Experimental results

formula	cohesive energy (lab-measured) [kJ/mol]
K (atomisation enthalpy at 298 K from standard-state element, 298 K)	89
Rb (atomisation enthalpy at 298 K, 298 K)	82